Values from experiment

compound, source, unit cell
CdIn2Se4 (4T), experimental, "a = 5.81 Å, c = 23.25 Å"
"TaGe2 (P6222, hexagonal)", experimental, "a = 4.95 Å, c = 6.74 Å"
"Ir (cF4, 298 K)", experimental, a = 3.84 Å
Mo2C (hexagonal), experimental, "a = 3.01 Å, c = 4.74 Å"
"YBa2Cu3O7 (orthorhombic, oxygen content 7-δ)", experimental, "a = 3.82 Å, b = 3.88 Å, c = 11.68 Å"
"Mo5Si3 (P63/mcm, Mn5Si3 type, carbon-stabilised)", experimental, a = 7.28 Å
"Fe2Ti (P63/mmc, MgZn2 type Laves phase)", experimental, "a = 4.79 Å, c = 7.8 Å"
"TiH2 (fcc, made under electron beam, 0.4 Mrad/s)", experimental, a = 4.45 Å
"DyRh2Ge2 (I4/mmm, CeAl2Ga2 type)", experimental, "a = 4.1 Å, c = 10.25 Å"
La(PO3)3 (orthorhombic), experimental, "a = 11.3 Å, b = 8.65 Å, c = 7.4 Å"
"Ni2VSn (Fm-3m, L2_1)", experimental, a = 6.04 Å
"Li2MgPb (Fm-3m, Cu2MnAl type)", experimental, a = 6.78 Å
Co2MnGe (Heusler), experimental, a = 5.75 Å
"LaC2 (Fm-3m, β, cubic KCN type, high-temperature phase)", experimental, a = 6.01 Å
"Mn0.26Cr0.49S (Fm-3m, α, quenched from 1150 C)", experimental, a = 5.11 Å
Ga (orthorhombic), experimental, "a = 4.53 Å, b = 4.52 Å, c = 7.66 Å"